In the laboratory, NaBePO4 (at 589 nm, beryllonite, mean over polarisations) shows a refractive index of 1.55.
According to lab measurements, TeO2 (uniaxial, along c) has a refractive index of 2.4305.
According to lab measurements, NaSb(OH)6 (P42/n, at 589 nm, mopungite, in the basal plane) has a refractive index of 1.614.
In the laboratory, CdS (at 550 nm, hexagonal, along c) shows a refractive index of 2.597.
According to lab measurements, KF (average, nominally visible light, 298 K) has a refractive index of 1.36.
According to lab measurements, Ca5Si2O7(CO3)2 (P21/c, at 589 nm, tilleyite, middle principal value) has a refractive index of 1.632.
According to lab measurements, Cs2PdCl4 (at 589 nm, in the basal plane) has a refractive index of 1.72.
According to lab measurements, SiC (at 416 nm, moissanite, along c) has a refractive index of 2.812.
According to lab measurements, UO2(NO3)2(H2O)6 (at 589 nm, orthorhombic, least principal value) has a refractive index of 1.482.
According to lab measurements, Si (at 619.9 nm) has a refractive index of 3.906.
According to lab measurements, Nd2(MoO4)3 (at 589 nm, tetragonal, single value) has a refractive index of 2.005.
In the laboratory, K2FeSi5O12 (at 589 nm, leucite type, approximate, isotropic form) shows a refractive index of 1.535.
According to lab measurements, KH2PO4 (I-42d, tetragonal, in the basal plane) has a refractive index of 1.4938.
In the laboratory, BaSO4 (powder, at 589 nm, average index) shows a refractive index of 1.64.
In the laboratory, Ca3(CO3)2Cl2(H2O)6 (at 589 nm, middle principal value) shows a refractive index of 1.538.
According to lab measurements, CaMgAl(PO4)2(OH)(H2O)4 (Pbca, at 589 nm, overite, middle principal value) has a refractive index of 1.574.
In the laboratory, UPCl10 (at 589 nm, middle principal value) shows a refractive index of 1.7.
According to lab measurements, NaAl(CO3)(OH)2 (at 589 nm, dawsonite, single listed index) has a refractive index of 1.542.
In the laboratory, Pb3O4 (at 589 nm, minium, single mean value for anisotropic crystal) shows a refractive index of 2.42.
In the laboratory, Mn9Zn6Sb2Si4O28 (P-1, at 589 nm, yeatmanite, least principal value) shows a refractive index of 1.864.
According to lab measurements, MnSiO3 (P-1, at 589 nm, rhodonite, natural mineral, some Ca substituting for Mn, middle principal value) has a refractive index of 1.72.
In the laboratory, CaAl2(Al2Si2O10)(OH)2 (at 589 nm, margarite, middle principal value) shows a refractive index of 1.645.
In the laboratory, Lu2SiO5 (emission peak 420 nm) shows a refractive index of 1.82.
According to lab measurements, LiInSe2 (at 550 nm, as-grown crystal, n_Y, middle principal value) has a refractive index of 2.5178.